Ta2Al is a metal, with no band gap.

Zirconium trialuminide has a band gap of 0 eV. It is a metal.

Zr2Al is a metal (E_g = 0 eV).

Nickel monoaluminide is metallic, so its band gap is 0 eV.